In the laboratory, Ag (self-diffusion, for Ag) shows an activation energy of diffusion of 1.9384 eV. In the laboratory, Fe (α, for Fe, 973 to 1063 K) shows an activation energy of diffusion of 2.63 eV. According to lab measurements, Fe (Im-3m, α, line through highest measured values, data widely scattered, for H) has an activation energy of diffusion of 0.047 eV. According to lab measurements, Si (above 750 C, for O) has an activation energy of diffusion of 2.56 eV.